Experimental results

| composition | unit cell, experimental |
|---|---|
| Ba0.6K0.4BiO3 (powder, cubic perovskite) | a = 4.293 Å |
| PrBa2Cu3O7 | a = 3.878 Å, b = 3.94 Å, c = 11.761 Å |
| CdYb4S7 (Y5S7 type) | a = 12.55 Å, b = 3.79 Å, c = 11.29 Å |
| HoAl2 | a = 7.81 Å |
| Co2AlHf (Fm-3m, L2_1 (Heusler)) | a = 6.009 Å |
| Na6Sn4Se11(H2O)22 (monoclinic) | a = 15.325 Å, b = 11.634 Å, c = 26.739 Å |
| NH4NO3 (III) | b = 5.821 Å |
| SrIn2As2 (hexagonal) | a = 4.215 Å, c = 18.067 Å |
| BaCl2(H2O)2 (monoclinic) | a = 6.72 Å, b = 10.907 Å, c = 7.135 Å |
| RbCl (Fm-3m, NaCl structure, 300 K) | a = 6.581 Å |
| TiH1.71 (δ, fcc, cathodically formed hydride layer) | a = 4.42 Å |
| Ni10P3Sn5 (Ni10P3Sn5 type, triclinic, in Ni-P-Sn sample annealed at 200 °C) | a = 6.463 Å |
| LiVSe2 (1T) | a = 3.58 Å, c = 6.36 Å |
| SiO2 (silica-ZSM-11 (MEL), porosil framework, may contain organic template) | a = 20.1 Å, c = 13.4 Å |
| Mg2Ni (hexagonal Ca) | a = 5.19 Å, c = 13.22 Å |
| Na2La(SiO4)(OH) (orthorhombic, Pnma) | a = 9.72 Å, b = 7.57 Å |
| Cu5FeS4 (bornite, cubic subcell edge, superstructure cell is 2a, quenched from above 350 C) | a = 5.47 Å |
| (NH4)2(VO)(P2O7) (P4bm) | a = 8.304 Å, c = 5.766 Å |
| (NH4)2SeBr6 (Fm-3m, K2PtCl6 type) | a = 10.46 Å |
| Cu2MnSnTe4 (tetragonal) | a = 6.049 Å, c = 12.098 Å |
| Ge30.5Sn7.7P7.75I7.88 (clathrate-I) | a = 10.721 Å |
| Hf42Rh58 (NbRu type) | a = 4.392 Å, b = 4.306 Å, c = 3.47 Å |
| NiTe2 (Pa-3, pyrite, synthesized under high pressure) | a = 6.374 Å |
| Mg2Ge (Fm-3m, anti-fluorite, 298 K) | a = 6.389 Å |